Values from experiment

| formula | isomer shift [mm/s], measured |
|---|---|
| Ba7CuFe6F34 (C2/m, relative to metallic iron, site 1 (8j), for Fe, 77 K) | 0.53 |
| Dy(Fe0.7Co0.05Al0.25)2 (Fd-3m, C15 Laves, relative to Fe metal at 300 K, average, for Fe, 4.2 K) | 0.12 |
| Ni (61Ni, relative to 15% Cr/Ni alloy, for Ni, 80 K) | 0.02 |
| FeSi2 (β, relative to alpha-Fe; Fe site with 0.40 mm/s splitting, for Fe) | 0.14 |
| Na1.8Ca0.1Fe4.6Mg0.3Si8O22(OH)2 (amphibole, relative to Fe; octahedral Fe2+, area fraction 0.36, for Fe, 298 K) | 1.1 |
| SnTaS2 (relative to BaSnO3, for Sn, 300 K) | 3.1 |
| K3Fe(CN)6 (relative to iron metal, for Fe, 298 K) | -0.12 |
| FeTiH1.7 (γ, relative to metallic Fe, for Fe) | 0.27 |
| Sn2P2O7 (relative to SnO2, for Sn) | 3.4 |
| SnWO4 (beta, against BaSnO3 at room temperature, for Sn, 77 K) | 3.5 |
| YFeO3 (powder, perovskite, relative to alpha-Fe at room temperature; in milled and annealed mixture, for Fe, 298 K) | 0.34 |
| Fe(OH)2 (against alpha-Fe, for Fe, 298 K) | 1.2 |
| FeOOH (Pnma, goethite, relative to Fe metal, for Fe, 300 K) | 0.37 |
| AuI (relative to Au/Pt source at 4.2 K, for Au, 4.2 K) | -1.3 |
| Fe2TiO5 (powder, pseudobrookite, orthorhombic, against iron metal, 8f site, prepared at 900 °C for 4 h, for Fe, 298 K) | 0.38 |
| GdFe3 (R-3m, PuNi3 type, h2 site, relative to sodium nitroprusside, for Fe, 4.2 K) | 0.3 |